Values from experiment

FeO (Fm-3m, cubic, Fe1-xO, 298 K) by measurement -> zone-centre LO phonon 493.5 cm⁻¹
ZrO2 (fluorite) by measurement -> zone-centre LO phonon 680 cm⁻¹
CsBr by measurement -> zone-centre LO phonon 112 cm⁻¹
GaAs by measurement -> zone-centre LO phonon 292.3 cm⁻¹
Ga0.5In0.5P (film, GaP-like LO mode, spontaneously ordered alloy, approximate) by measurement -> zone-centre LO phonon 380 cm⁻¹
ZnSe (cubic, bulk) by measurement -> zone-centre LO phonon 252 cm⁻¹
C (diamond) by measurement -> zone-centre LO phonon 1330 cm⁻¹
InN (P63mc, film, wurtzite, A1) by measurement -> zone-centre LO phonon 585 cm⁻¹
AgBr by measurement -> zone-centre LO phonon 133 cm⁻¹
Sn (semiconducting form, 298 K) by measurement -> zone-centre LO phonon 200 cm⁻¹
LiH (7Li isotope) by measurement -> zone-centre LO phonon 1109 cm⁻¹
C (Fd-3m, diamond, 300 K) by measurement -> zone-centre LO phonon 1333 cm⁻¹